Measured properties

When Ag (Fm-3m, fcc) is measured, the vacancy migration energy is 0.66 eV. When LiF (cation migration, for Li) is measured, the vacancy migration energy is 0.7 eV. When Na (Im-3m, bcc) is measured, the vacancy migration energy is 0.03 eV. When RbCl (undoped, from ionic conductivity analysis, for Rb) is measured, the vacancy migration energy is 0.66 eV. Researchers measured Au (polycrystal, slowly quenched wire, first-order annealing stage at 110-200 C) and found that its vacancy migration energy is 0.8 eV. When CeO2 (for Ce) is measured, the vacancy migration energy is 2.3 eV. When Ge (approximate, monovacancy in irradiated Ge) is measured, the vacancy migration energy is 0.2 eV. When AgCl (for Ag) is measured, the vacancy migration energy is 0.26 eV. When LiF (for Li) is measured, the vacancy migration energy is 0.66 eV. When KCl (analysis with Debye-Hückel interactions, for Cl) is measured, the vacancy migration energy is 0.89 eV. When W (single-vacancy assignment uncertain) is measured, the vacancy migration energy is 1.9 eV. Researchers measured CeO2 (activation energy of oxygen vacancy diffusion within single grains, for O, 253 to 433 K) and found that its vacancy migration energy is 0.59 eV.